Experimental results

composition	thermal conductivity (experimental) [W/(cm K)]
LaB6 (polycrystal, fused sample, approximate, 2100 K)	0.69
Nb (2200 K)	0.815
ZrC (293 K)	0.29
Sn (373 K)	0.6
Cr (400 K)	0.873
SiC (approximate value)	5
Bi2(SnO3)3 (specimen density 7.64 g/cm3, 408.3 K)	0.0235
Te (rhombohedral, in the basal plane, 300 K)	0.0197